Measured properties

As measured, Zr (α, for O) is found to have an activation energy of diffusion of 216.79 kJ/mol.

Cu (polycrystal, for Lu, 1130 to 1283 K) was studied experimentally, and its activation energy of diffusion equals 109.5 kJ/mol.

As measured, Th (polycrystal, β, for Co, 1613 to 1898 K) is found to have an activation energy of diffusion of 65.3 kJ/mol.

As measured, Co94Fe6 (Curie temperature to 1573 K, for Fe) is found to have an activation energy of diffusion of 261.7 kJ/mol.

Zn (hcp, for Zn) was studied experimentally, and its activation energy of diffusion equals 91.2 kJ/mol.

Al (polycrystal, for Zn, 614 to 920 K) was studied experimentally, and its activation energy of diffusion equals 119.6 kJ/mol.

SiC (α, N-doped, self-diffusion, for C) was studied experimentally, and its activation energy of diffusion equals 791 kJ/mol.

Pd (Fm-3m, fcc, for D) was studied experimentally, and its activation energy of diffusion equals 23.9 kJ/mol.